Experimental results

composition, source, heat of adsorption [kcal/mol]
"W ((100) face, bond energy relative to gaseous O atom, for O)", lab-measured, 125
Rh (for O2), lab-measured, 118
"Ir (fcc, region (531) to (731), maximum, initial low coverage, for Xe)", lab-measured, 7.2
"Fe (film, initial heat, for CO)", lab-measured, 45
"W ((310) face, for N2)", lab-measured, 75
"Pd ((100) face, bond energy relative to gaseous O atom, for O)", lab-measured, 84
"C (powder, graphite, graphitized carbon black (Sterling MT), for n-C10H22)", lab-measured, 16.7
"Cr2O3 (isosteric, at zero coverage, for N2, 90 K)", lab-measured, 8.2
"W ((122) face, for H2)", lab-measured, 36.5
"Pt ((111) face, terrace sites, low coverage, for CO)", lab-measured, 27
"Fe (film, evaporated film, initial heat, for O2, 298 K)", lab-measured, 136
"Pt (approximate value, for CO)", lab-measured, 30